Q: What linear thermal expansion coefficient has been measured for Al2O3 (ruby, Cr-doped (ruby), along c, 300 K)?
A: 5.3 10⁻⁶/K.

Task: give the experimental result for CsNaCaTh(Si8O20) (tetragonal, along a, 1173 K).
Answer: linear thermal expansion coefficient 2.9 10⁻⁶/K

Q: What linear thermal expansion coefficient has been measured for Cu (cubic, 298 K)?
A: 16 10⁻⁶/K.

Task: give the experimental result for Cu6Sn5.
Answer: linear thermal expansion coefficient 18.3 10⁻⁶/K

Task: give the experimental result for YAlO3 (Nd-doped, 0.7%, along b).
Answer: linear thermal expansion coefficient 11.7 10⁻⁶/K

Q: What linear thermal expansion coefficient has been measured for Si3N4 (ceramic, engineering ceramic, approximate)?
A: 3.2 10⁻⁶/K.

Task: give the experimental result for Er (P63/mmc, hcp, 298 to 773 K).
Answer: linear thermal expansion coefficient 10.5 10⁻⁶/K

Task: give the experimental result for SrAl2Si2O8 (C2/c, monocelsian).
Answer: linear thermal expansion coefficient 2.5 10⁻⁶/K

Q: What linear thermal expansion coefficient has been measured for GaAs (F-43m, zincblende, 300 K)?
A: 5.8 10⁻⁶/K.

Task: give the experimental result for Nd (polycrystal, 600 K).
Answer: linear thermal expansion coefficient 8.2 10⁻⁶/K

Task: give the experimental result for Te (313 K).
Answer: linear thermal expansion coefficient 16.75 10⁻⁶/K

Q: What linear thermal expansion coefficient has been measured for InN (P63mc, wurtzite, along a, 190 K)?
A: 3.4 10⁻⁶/K.

Task: give the experimental result for CaCO3 (R-3c, calcite, average coefficient, along c).
Answer: linear thermal expansion coefficient 25.1 10⁻⁶/K

Q: What linear thermal expansion coefficient has been measured for ZrC0.80 (Fm-3m, NaCl type, 83 to 299 K)?
A: 1.9 10⁻⁶/K.

Task: give the experimental result for Al2O3 (ceramic, 99.5% pure, under 1% porosity, 298 to 1273 K).
Answer: linear thermal expansion coefficient 8.4 10⁻⁶/K

Q: What linear thermal expansion coefficient has been measured for Sc (P63/mmc, α, hcp, average over axes, 673 K)?
A: 11.4 10⁻⁶/K.

Q: What linear thermal expansion coefficient has been measured for Si (Fd-3m, diamond, 298 K)?
A: 2.54 10⁻⁶/K.

Q: What linear thermal expansion coefficient has been measured for Bi (direction of greatest expansion)?
A: 15.4 10⁻⁶/K.

Task: give the experimental result for In (tetragonal, mean value).
Answer: linear thermal expansion coefficient 33 10⁻⁶/K

Q: What linear thermal expansion coefficient has been measured for Cd (hexagonal, along a)?
A: 18.5 10⁻⁶/K.

Q: What linear thermal expansion coefficient has been measured for Rh (powder, 1138 K)?
A: 12.8 10⁻⁶/K.

Q: What linear thermal expansion coefficient has been measured for Al2O3 (ruby, Cr-doped (ruby), along c)?
A: 5.31 10⁻⁶/K.

Q: What linear thermal expansion coefficient has been measured for Al2O3 (ceramic, 99.5% Al2O3, 293 to 473 K)?
A: 7.1 10⁻⁶/K.

Q: What linear thermal expansion coefficient has been measured for Fe (α bcc)?
A: 11.9 10⁻⁶/K.

Task: give the experimental result for In (tetragonal, in the basal plane, 284 K).
Answer: linear thermal expansion coefficient 51 10⁻⁶/K

Q: What linear thermal expansion coefficient has been measured for Hf (polycrystal, random polycrystalline orientation, 293 to 1273 K)?
A: 6.1 10⁻⁶/K.

Q: What linear thermal expansion coefficient has been measured for Tl (P63/mmc, polycrystal, hcp, 295 K)?
A: 29 10⁻⁶/K.

Q: What linear thermal expansion coefficient has been measured for Th0.941U0.059O2 (Fm-3m, fluorite, 293 to 1623 K)?
A: 10.37 10⁻⁶/K.

Task: give the experimental result for PbO2 (P42/mnm, rutile, along c, 298 K).
Answer: linear thermal expansion coefficient 9.3 10⁻⁶/K

Task: give the experimental result for UN (Fm-3m, rock-salt (B1)).
Answer: linear thermal expansion coefficient 7.51 10⁻⁶/K

Task: give the experimental result for KNaCaTh(Si8O20) (tetragonal, along c, 573 K).
Answer: linear thermal expansion coefficient 9 10⁻⁶/K

Q: What linear thermal expansion coefficient has been measured for RbPb2Cl5 (monoclinic, along c)?
A: 33 10⁻⁶/K.